Experimental results

According to lab measurements, SiO2 (upper valence band only, oxygen non-bonding 2p, approximate) has a valence band width of 3.3 eV.
In the laboratory, ZrTe3 (ZrSe3 type, upper p-like valence band only) shows a valence band width of 5.9 eV.
According to lab measurements, Ni (d-band width only) has a valence band width of 3.3 eV.
In the laboratory, Rb (occupied conduction band, band bottom to Fermi level, 100 K) shows a valence band width of 1.7 eV.